Reported measurements

Te2MoO7 (α) was studied experimentally, and its monoclinic angle β equals 95.68 °. NH4Ga2(GaGe3)O10(OH)2 (mica) was studied experimentally, and its monoclinic angle β equals 101.4 °. K0.475Na0.475Li0.05Nb0.95Bi0.05O3 (ceramic, perovskite, monoclinic cell) was studied experimentally, and its monoclinic angle β equals 90.33 °. Ca2(Mg4.6Al1.4)(Si2.5Al5.5)O20(OH)4 (xanthophyllite) was studied experimentally, and its monoclinic angle β equals 100.3 °. K2Ge4Se8 (monoclinic) was studied experimentally, and its monoclinic angle β equals 96.02 °. As measured, Ca(PO3)2 (β) is found to have a monoclinic angle β of 90.394 °. Na3AlH6 (α, P21/n setting) was studied experimentally, and its monoclinic angle β equals 89.83 °. Sn2P2S6 (monoclinic) was studied experimentally, and its monoclinic angle β equals 91.19 °. CaMgSi2O6 (diopside, synthetic end-member) was studied experimentally, and its monoclinic angle β equals 105.83 °. As measured, MgCl2(H2O)6 (bischofite) is found to have a monoclinic angle β of 93.5 °. As measured, YNiO3 (monoclinic P2_1/n) is found to have a monoclinic angle β of 90.081 °. As measured, HgLi2(PO3)4 is found to have a monoclinic angle β of 91.89 °. Na2(VO)(P2O7) was studied experimentally, and its monoclinic angle β equals 99.49 °. Cu5Sn2S7 (monoclinic) was studied experimentally, and its monoclinic angle β equals 98.163 °. As measured, Fe5.5Si4O10(OH)8 (greenalite) is found to have a monoclinic angle β of 90 °. As measured, CaSO4(H2O)0.5 (H4_7, monoclinic) is found to have a monoclinic angle β of 90.6 °. As measured, KAlSi3O8 (orthoclase, natural, Or90Ab8An1) is found to have a monoclinic angle β of 116.01 °. CuNaPO4 (β) was studied experimentally, and its monoclinic angle β equals 97.25 °. As measured, Mg3Si2O5(OH)4 (clinochrysotile 1Mc1) is found to have a monoclinic angle β of 94.2 °. FeOOH (akaganeite (β)) was studied experimentally, and its monoclinic angle β equals 90.24 °. Ca2Al2(OH)10(H2O)3 (C2AH8, AFm phase, monoclinic cell) was studied experimentally, and its monoclinic angle β equals 97.96 °. As measured, Pb8.04Fe1.96Sb12.13S28 (jamesonite, monoclinic solid solution) is found to have a monoclinic angle β of 91.37 °. MgCl2(H2O)6 (MgCl2·6H2O type, monoclinic) was studied experimentally, and its monoclinic angle β equals 93.758 °. K2(UO2)(MoO4)2 was studied experimentally, and its monoclinic angle β equals 95.1 °. As measured, PaCl5 (monoclinic) is found to have a monoclinic angle β of 106.4 °. KHCO3 (kalicinite) was studied experimentally, and its monoclinic angle β equals 104.63 °. (NH4)2SeS2O6 (monoclinic) was studied experimentally, and its monoclinic angle β equals 102 °. As measured, TbAl3(BO3)4 (monoclinic C2/c) is found to have a monoclinic angle β of 103.2 °. LaB3O6 was studied experimentally, and its monoclinic angle β equals 93.63 °. Rb3Ga3Ge7S20 (monoclinic) was studied experimentally, and its monoclinic angle β equals 90.628 °. As measured, H4Ca(TeO3)3 (carlfriesite) is found to have a monoclinic angle β of 115.6 °. CuFe2(AsO4)2(OH)2(H2O)4 (arthurite) was studied experimentally, and its monoclinic angle β equals 92.27 °.